| compound | unit cell, lab-measured |
|---|---|
| LiLuF4 (I41/a, scheelite type) | a = 5.132 Å, c = 10.59 Å |
| Rh (fcc) | a = 3.82 Å |
| AlPO4(H2O)2 (variscite, orthorhombic, axis setting with b shortest) | b = 8.562 Å |
| Y(BH4)3 (α (low-temperature, primitive cubic)) | a = 10.852 Å |
| Li4SnSe4(H2O)13 (orthorhombic) | a = 12.84 Å, b = 12.93 Å, c = 13.274 Å |
| Cs3TaO8 (K3CrO8 type) | a = 7.38 Å, c = 8.36 Å |
| LiFe0.5Ti0.5O2 (Fm-3m, disordered NaCl type) | a = 4.137 Å |
| NiSe (P63/mmc, sederholmite (β), Ni rich) | a = 3.65 Å, c = 5.34 Å |
| Ni48Mn39In11Si2 (Pm-3m, polycrystal, B2, as-spun ribbon, 298 K) | a = 2.989 Å |
| NH4Br (Fm-3m, rock-salt type (B1), high-temperature phase, above 137.8 C) | a = 6.9 Å |
| U4Fe5Al3 (P63/mmc, MgZn2 type) | a = 5.16 Å, c = 8 Å |
| NiI2 (R-3m, CdCl2 type) | c = 19.6 Å |
| Pb2B2S5 (tetragonal) | c = 15.512 Å |
| Pb5Bi6Se14 (monoclinic) | a = 16.01 Å |
| Ho2SiO5 (RE2[SiO4]O structure type B, B2/b setting, unique axis c) | a = 14.35 Å, b = 10.37 Å, c = 6.71 Å |
| KTaO3 (E2_1 (perovskite type)) | a = 3.99 Å |
| La0.2Sr0.8CoO3 (Pm-3m, ceramic, cubic perovskite, oxygen content nominal, 3-delta) | a = 3.833 Å |
| HBr (orthorhombic, disordered, deuterated, DBr, 107 K) | a = 5.559 Å, b = 5.649 Å, c = 6.12 Å |
| BaGa2SiSe6 (trigonal) | a = 9.967 Å, c = 9.047 Å |
| RbHg(NO2)3 (perovskite) | a = 5.45 Å |
| Np(BH4)4 (P42/nmc, 130 K) | a = 8.559 Å, c = 6.017 Å |
| HoPtSn (P-62m, Fe2P type) | a = 7.418 Å, c = 3.966 Å |
| Cs2Nb(O2)Cl5 (Fm-3m, K2PtCl6 type) | a = 10.24 Å |
| ErFe9Mn3 (I4/mmm, polycrystal, ThMn12 type, nominal composition, 298 K) | a = 8.455 Å, c = 4.754 Å |